## (NH4)6(AuCl4)3Ag2Cl5 (Immm, terminal Cl, for Ag-Cl)
Experimental results
bond length: 2.46 Å

## Y1.12Bi1.88Fe5O12 (Ia-3d, garnet, octahedral Fe site, for Fe-O)
Experimental results
bond length: 2.051 Å

## HgBa2Ca2Cu3O8 (Hg-1223, tetragonal, oxygen-doped, O8+delta; in-plane bond, Cu1 and Cu2 sites, for Cu-O, in the basal plane)
Experimental results
bond length: 1.926 Å

## Cs3Mo2Br9 (bridging halogen, for Mo-Br)
Experimental results
bond length: 2.624 Å

## RuO2 (P42/mnm, rutile type, mean over MO6 octahedron, for Ru-O)
Experimental results
bond length: 1.97 Å

## InAs (four-coordinate structure, for In-As)
Experimental results
bond length: 2.62 Å

## MoB2 (P6/mmm, AlB2 type, for B-B)
Experimental results
bond length: 1.76 Å

## AgNpO2(SeO3) (β, Np(2) neptunyl bond, for Np-O)
Experimental results
bond length: 1.876 Å

## Mg2SiO4 (Pnma, forsterite, Mg2-O1, for Mg-O)
Experimental results
bond length: 2.166 Å

## CaAl2Si2O8 (P-1, anorthite, mean of T1ooi site, for Si-O)
Experimental results
bond length: 1.616 Å

## LiFePO4 (Pnma, olivine, to O(1) site, for Fe-O)
Experimental results
bond length: 2.204 Å

## Co(NH3)6ZnCl4Cl (Pnma, to N(4) site, for Co-N)
Experimental results
bond length: 1.974 Å